Reported measurements

- Al (film, at 800 nm, freshly evaporated mirror coating): reflectance (measured) 86.3 %